ThCl4 by measurement -> melting point 765 °C
VC by measurement -> melting point 2750 °C
Na4SiO4 (incongruent) by measurement -> melting point 1120 °C
SrBr2(H2O)6 by measurement -> melting point 88 °C
Co2Ge (congruent) by measurement -> melting point 1200 °C
Na3NbO4 (congruent) by measurement -> melting point 992 °C
Gd2Si2O7 (incongruent) by measurement -> melting point 1800 °C
BaGa2SiSe6 (trigonal, congruent) by measurement -> melting point 923 °C
Ag (in air, lowered by absorbed oxygen) by measurement -> melting point 954 °C
Ag (Fm-3m, fcc, ITS-90) by measurement -> melting point 962 °C
TlCl3(H2O)4 (Pnma, orthorhombic) by measurement -> melting point 37 °C
Na2CrO4 by measurement -> melting point 794 °C
Zn (approximate) by measurement -> melting point 418 °C
AlSb (approximate) by measurement -> melting point 1050 °C
HfB (orthorhombic) by measurement -> melting point 2100 °C
Re2Si by measurement -> melting point 1810 °C